According to lab measurements, RbHgF3 (Pm-3m, cubic perovskite) has a unit cell of a = 4.47 Å.

According to lab measurements, Bi2Sr2CaCu2O8 (orthorhombic Bi-2212) has a unit cell of c = 30.87 Å.

In the laboratory, Cd4GeS6 (monoclinic) shows a unit cell of a = 12.35 Å.

According to lab measurements, Ca5Al6MgSiO17 (Hanic phase) has a unit cell of a = 27.64 Å, b = 10.8 Å, c = 5.12 Å.

In the laboratory, (H3O)1.5(VO(H2O)PO4)3(H2O)2.5 (orthorhombic, 293 K) shows a unit cell of a = 8.85 Å, b = 14.15 Å, c = 26.4 Å.

According to lab measurements, Mo2C has a unit cell of a = 3 Å, c = 4.72 Å.

According to lab measurements, Cs2MnF5 (P4/mmm, 298 K) has a unit cell of a = 6.42 Å, c = 4.23 Å.

According to lab measurements, Tl2CdNi(NO2)6 (J2_1 or related type, cubic) has a unit cell of a = 10.39 Å.